Reported measurements

Ga2PbGeS6 (orthorhombic) by measurement -> band gap 2.37 eV
CsCuTeS3 (cubic) by measurement -> band gap 2.15 eV